Reported measurements

By experiment, one obtains for ZrCl4 (298 K) a formation enthalpy of -234.17 kcal/mol.

By experiment, one obtains for ZnSO4(H2O)6 (bianchite, 298 K) a formation enthalpy of -663.83 kcal/mol.

Measurements on KBr (Fm-3m, NaCl type, 298 K) yield a formation enthalpy of -94.1 kcal/mol.

Measurements on Zn2Fe(CN)6 (298 K) yield a formation enthalpy of 49.4 kcal/mol.

By experiment, one obtains for ThCl4 (298 K) a formation enthalpy of -285 kcal/mol.

By experiment, one obtains for NbN (hexagonal, 298 K) a formation enthalpy of -55.9 kcal/mol.

By experiment, one obtains for CaSiO3 (298 K) a formation enthalpy of -379 kcal/mol.

By experiment, one obtains for TlBr a formation enthalpy of -41.29 kcal/mol.

By experiment, one obtains for CoO (Fm-3m, NaCl type, 298 K) a formation enthalpy of -57.1 kcal/mol.

Measurements on SrSiO3 (298 K) yield a formation enthalpy of -390.4 kcal/mol.

By experiment, one obtains for Ge3N4 (298 K) a formation enthalpy of -15.7 kcal/mol.

By experiment, one obtains for PbSO4 (291 K) a formation enthalpy of -218.5 kcal/mol.

Measurements on Nd(IO3)3 (298 K) yield a formation enthalpy of -332 kcal/mol.

Measurements on TeO2 (298 K) yield a formation enthalpy of -77.3 kcal/mol.

Measurements on ErCl3(H2O)6 (298 K) yield a formation enthalpy of -679.1 kcal/mol.

By experiment, one obtains for MgCO3 (298 K) a formation enthalpy of -265 kcal/mol.

Measurements on KF (Fm-3m, NaCl structure, 298 K) yield a formation enthalpy of -134.5 kcal/mol.

Measurements on Mg(OH)2 (brucite, 298 K) yield a formation enthalpy of -221.9 kcal/mol.

By experiment, one obtains for KCNS a formation enthalpy of -47.4 kcal/mol.

Measurements on Y2Zr2O7 (298 K) yield a formation enthalpy of -985.18 kcal/mol.

Measurements on P4S3 (A, 298 K) yield a formation enthalpy of -53.5 kcal/mol.

Measurements on Sb4O6 (Fd-3m, senarmontite, cubic) yield a formation enthalpy of -336.8 kcal/mol.

By experiment, one obtains for Mg(OH)2 (P-3m1, brucite, 298 K) a formation enthalpy of -223.9 kcal/mol.

By experiment, one obtains for TaN (298 K) a formation enthalpy of -64.7 kcal/mol.

By experiment, one obtains for Na2SiO3 (amorphous, glass, 291 K) a formation enthalpy of -374 kcal/mol.

By experiment, one obtains for MnSe2 a formation enthalpy of -40 kcal/mol.

Measurements on ErI3 (β, 298 K) yield a formation enthalpy of -140 kcal/mol.

By experiment, one obtains for (NH4)2Cr2O7 (298 K) a formation enthalpy of -440.8 kcal/mol.

Measurements on Pb(IO3)2 (298 K) yield a formation enthalpy of -118.4 kcal/mol.

Measurements on SiO2 (α-quartz, 298 K) yield a formation enthalpy of -217 kcal/mol.

By experiment, one obtains for PbSO4 (II, 298 K) a formation enthalpy of -219.5 kcal/mol.

Measurements on Li4ZrO4 (298 K) yield a formation enthalpy of -567 kcal/mol.